compound	activation energy of diffusion (measured) [eV]
Ag2S (powder, β, for Ag, 298 to 343 K)	0.4